Laboratory data

composition	optical gap (lab-measured) [eV]
ZrO2 (film, nanocrystalline, linear extrapolation of edge, photoconductivity and spectroscopic ellipsometry, 298 K)	5.6
GaN0.02P0.91As0.07 (film, layer on GaP, lattice mismatch -0.14%, optical absorption)	1.96
Cu4SnS4 (film, film thickness 0.25 um, structurally disordered, optical absorption)	1.47
CuInSe2 (film, p-type, as deposited from 5% excess Se source)	1.08
TiO2 (anatase, from (αhν)^2 extrapolation, direct-transition form, UV-vis absorption)	3.11
WS2 (monolayer, direct gap)	2.1
Tl2O3	1.6
SnO2 (P42/mnm, rutile, natural crystal, extrapolated to 0 K, optical absorption, 0 K)	3.7
C (amorphous, film, diamond-like carbon, 0.1 um thick)	2.1
HgGa2S4 (if edge interpreted as indirect, unpolarized light, absorption edge)	2.79
BiSeBr (light polarised E parallel to c, along c)	1.5
BaZn(SeO3)2 (monoclinic)	3.8
GaN (F-43m, film, zincblende, direct, onset of imaginary dielectric function, approximate, epilayer on 3C-SiC, spectroscopic ellipsometry, 295 K)	3.2
LuFeO3 (powder, orthorhombic, direct, UV-vis Tauc plot)	2.06
Hg3S2Cl2	3.2
Ag3SbS3 (film, absorption edge)	2.06